composition & method & bulk modulus [GPa] \\
\hline
NaF (from measured single-crystal elastic constants, 300 K) & experiment & 48.2 \\
La2O3 (P-3m1, A-type hexagonal) & experiment & 113 \\
SiO2 (P42/mnm, stishovite, adiabatic, derived from shock data) & experiment & 300 \\
SiO2 (amorphous) & experiment & 36 \\
Sn (semiconducting form) & experiment & 42.5 \\
NaMgF3 (perovskite, adiabatic, Voigt-Reuss-Hill average, 298 K) & experiment & 75.7 \\
NaClO3 (cubic, from elastic constants) & experiment & 27.3 \\
BaF2 (Fm-3m, fluorite, adiabatic, from single-crystal constants, 295 K) & experiment & 55.52 \\
SiO2 (α-cristobalite, adiabatic, 298 K) & experiment & 16.4 \\
La (isothermal, 298 K) & experiment & 24.617 \\
RbCl (polycrystal, cubic, polycrystalline average calculated from single-crystal elastic data, 293 K) & experiment & 16 \\
FeS2 (Pa-3, pyrite, 298 K) & experiment & 148 \\
Fe3C (Pnma, cohenite, isothermal, neon pressure medium to 32 GPa) & experiment & 174 \\
CeCu2Si2 & experiment & 110 \\
CsCl (Pm-3m, CsCl type, isothermal, 293 K) & experiment & 16.86 \\
SiO2 (coesite) & experiment & 101 \\
UO2 (uraninite, isothermal) & experiment & 207 \\
Mg (polycrystal, hcp) & experiment & 35.4 \\
Al2BeO4 (chrysoberyl, adiabatic, 298 K) & experiment & 240 \\
BaF2 (from single-crystal elastic constants, 298 K) & experiment & 56.4 \\
BeO (P63mc, wurtzite, isothermal, Hill average of single-crystal elastic constants, 298 K) & experiment & 247.56 \\
Al2O3 (adiabatic, 298 K) & experiment & 254 \\
TiCr2 (P63/mmc, C14) & experiment & 159 \\
Nd3Ga5O12 (Ia-3d, garnet, cubic, adiabatic, from single-crystal elastic constants, 293 K) & experiment & 166.97 \\